Reported measurements

Researchers measured Fe (at high temperature, in vacuum or inert gas) and found that its mean surface energy is 1.915 J/m².